Experimental results

As measured, Mg (polycrystal) is found to have a shear modulus of 19 GPa. FeS2 (Pa-3, pyrite, torsion about the axis, along [100]) was studied experimentally, and its shear modulus equals 105.4 GPa.